Measured properties

| composition | heat capacity [J/(mol K)], measured |
|---|---|
| Ba2Si3O8 (296.29 K) | 223.7 |